Values from experiment

[experimental] BaSnF4 (P4/nmm, tetragonal): density = 5.15 g/cm³
[experimental] Pb5Sb4S11 (boulangerite, from specific gravity): density = 6.2 g/cm³
[experimental] IrSbS (pyrite type, ordered, 298 K): density = 10.45 g/cm³
[experimental] SmCl(OH)2 (P21/m, X-ray density): density = 4.93 g/cm³